Hg₃K is a metal, with no bandgap.

The valence and conduction bands of Ag₂HgSnS₄ are separated by 1.38 eV.